Band-gap energy
- Se (hexagonal): 1.8 eV
- BGGSe: 2.22 eV